Experimental results

LiCl by measurement -> electronic permittivity 2.7
NaF by measurement -> electronic permittivity 1.7
Cu2ZnGeS4 (Sellmeier extrapolation to infinite wavelength) by measurement -> electronic permittivity 6.3
KMnF3 (cubic, 300 K) by measurement -> electronic permittivity 2.1
LiCl (square of refractive index, labelled sodium D line) by measurement -> electronic permittivity 2.76
CuInSe2 (I-42d, chalcopyrite, high frequency) by measurement -> electronic permittivity 8.1
LiNbO3 (along c, 298 K) by measurement -> electronic permittivity 4.64
ZnTe (F-43m, zincblende) by measurement -> electronic permittivity 6.9
ZnO (P63mc, film, wurtzite, from Sellmeier fit to measured index, along c) by measurement -> electronic permittivity 3.66
NaI (square of refractive index, labelled sodium D line) by measurement -> electronic permittivity 2.91
LiF (Fm-3m, NaCl type) by measurement -> electronic permittivity 1.96
InAs (ZnS structure, 4 K) by measurement -> electronic permittivity 12.3